Values from experiment

Q: What heat capacity has been measured for Ag (298 K)?
A: 24 J/(mol K).

Task: give the experimental result for UO2Cl2 (298.15 K).
Answer: heat capacity 108 J/(mol K)

Q: What heat capacity has been measured for C (graphite, 273 K)?
A: 7.3 J/(mol K).

Q: What heat capacity has been measured for La?
A: 25 J/(mol K).

Task: give the experimental result for In2S3 (298.15 K).
Answer: heat capacity 118 J/(mol K)

Q: What heat capacity has been measured for Nb (polycrystal, bcc, reactor grade, unalloyed)?
A: 25 J/(mol K).

Task: give the experimental result for MnTe (99.57% pure, just below 307 K transition, 298.1 K).
Answer: heat capacity 72 J/(mol K)

Task: give the experimental result for Ag (standard conditions).
Answer: heat capacity 25 J/(mol K)